## Al2Si2O5(OH)4 (kaolinite, natural mineral)
Measured results
static permittivity: 11.18

## NaCl (film, at 0.1 kHz, thin film, high loss)
Measured results
static permittivity: 5.1

## MnWO4 (component eps11, 5-500 kHz, 298 K)
Measured results
static permittivity: 19.3

## RbH2AsO4 (clamped (constant strain), along c)
Measured results
static permittivity: 24

## Ga2O3 (β, approximate)
Measured results
static permittivity: 10

## LiTaO3
Measured results
static permittivity: 45

## BaSO4 (barite, radio frequencies, natural mineral, along a)
Measured results
static permittivity: 7.1

## SiO2 (amorphous, at 8600 MHz, high-hydroxyl low-alkali silica, 298 K)
Measured results
static permittivity: 3.78